Measured properties

| formula | Curie temperature [K], experimental |
|---|---|
| Er0.75Pr0.25 (polycrystal) | 34 |
| La0.85Sr0.15MnO3 | 240 |
| ErCo3B2 | 15 |
| TbN | 42 |
| CdCr2S4 (Fd-3m, spinel) | 85 |
| Cr0.5Fe0.5Ge4 (powder, pseudo-tetragonal, beta-NiHg4-related) | 190 |
| Sr1.85Eu0.15FeMoO6 (Fm-3m, cubic double perovskite, 21.20% Fe/Mo antisite defects) | 416 |
| Gd2Ni7 (polycrystal) | 113 |
| DyRhSi (Pnma, TiNiSi type) | 25 |
| Nd3Fe3.75Sc1.25O12 (approximate) | 200 |
| La0.7Sr0.3MnO3 | 347 |
| CoSe0.1S1.9 (approximate) | 90 |
| Gd57Fe43 (amorphous, film) | 350 |
| La0.6Ca0.4MnO3 (ceramic, perovskite) | 260 |
| La0.65Pb0.35MnO3 | 330 |
| MgRh1.25Fe0.75O4 (Fd-3m, polycrystal, spinel) | 165 |
| UIr (P21, PbBi type, monoclinic) | 46 |
| Fe60Ni20B20 (amorphous) | 738 |
| Co2CrAl (Fm-3m, L2_1) | 334 |
| Gd3Fe28.4V0.6H6.9 (C2/m, powder) | 598 |
| Sr2CrReO6 (ordered double perovskite) | 635 |
| Ba0.2La0.8CoO3 | 194 |
| YCo5 (hexagonal) | 980 |
| Tb (approximate; transition from antiferromagnetic phase) | 220 |